{"formula": "CeB6 (cubic)", "source": "lab-measured", "microindentation hardness [kgf/mm²]": 3140}
{"formula": "ThB6 (20 g load)", "source": "lab-measured", "microindentation hardness [kgf/mm²]": 1740}
{"formula": "ZrB2 (P6/mmm, AlB2 type)", "source": "lab-measured", "microindentation hardness [kgf/mm²]": 2252}
{"formula": "VSi2", "source": "lab-measured", "microindentation hardness [kgf/mm²]": 960}
{"formula": "WC (ceramic, 50-100 g load, hot-pressed and annealed, carbidized at 2200 C)", "source": "lab-measured", "microindentation hardness [kgf/mm²]": 2510}
{"formula": "AgGaSe2 (10 and 20 g loads)", "source": "lab-measured", "microindentation hardness [kgf/mm²]": 143}
{"formula": "ScB2 (P6/mmm, AlB2 type, 200 g load)", "source": "lab-measured", "microindentation hardness [kgf/mm²]": 2630}
{"formula": "TiN (cubic)", "source": "lab-measured", "microindentation hardness [kgf/mm²]": 1994}
{"formula": "CrSi2 (100 g load)", "source": "lab-measured", "microindentation hardness [kgf/mm²]": 1130}
{"formula": "NbN (12.7% N, load 50 g)", "source": "lab-measured", "microindentation hardness [kgf/mm²]": 1396}
{"formula": "Mo (projected-area hardness from both Knoop diagonals, 0.98 N load, high-purity metal)", "source": "lab-measured", "microindentation hardness [kgf/mm²]": 224}
{"formula": "HoB12 (Fm-3m, UB12 type, 100 g load, 10 s loading time, 293 K)", "source": "lab-measured", "microindentation hardness [kgf/mm²]": 2700}
{"formula": "GaAs (zinc blende, 20 g load)", "source": "lab-measured", "microindentation hardness [kgf/mm²]": 721}
{"formula": "Mo2C (hexagonal)", "source": "lab-measured", "microindentation hardness [kgf/mm²]": 1500}
{"formula": "Ta2C (P-3m1, α, carbon-deficient)", "source": "lab-measured", "microindentation hardness [kgf/mm²]": 810}
{"formula": "CaAl4", "source": "lab-measured", "microindentation hardness [kgf/mm²]": 200}